In the laboratory, ZrO2 (film, at 550 nm, ion-assisted deposition with oxygen backfill, near full density) shows a refractive index of 2.1. According to lab measurements, HgS (cinnabar, red light, along c) has a refractive index of 3.1. According to lab measurements, CaBa(CO3)2 (at 589 nm, alstonite, greatest principal value) has a refractive index of 1.7. In the laboratory, CaMg0.899Ti0.101Al0.202Si1.798O6 (at 589 nm, clinopyroxene, middle principal value) shows a refractive index of 1.7. In the laboratory, NaHCa2Al4(CO3)4(OH)10 (at 589 nm, tunisite, along c) shows a refractive index of 1.6. In the laboratory, TiO2 (P42/mnm, film, at 546 nm, rutile, polycrystalline film) shows a refractive index of 2.7. According to lab measurements, CaSiO3 (at 589 nm, wollastonite, anisotropic crystal) has a refractive index of 1.6. According to lab measurements, KAu(CN)2 (at 589 nm, greatest principal value) has a refractive index of 1.7.